- Ti3SiC2 (ceramic, 10 N load): Vickers hardness (experimental) 4 GPa